Experimental results

When BeSO4(H2O)4 (water O-H, H-bond O...O 2.617 A, for O-H) is measured, the bond length is 0.967 Å.
Researchers measured Cu2O (cP6, for Cu-O) and found that its bond length is 1.845 Å.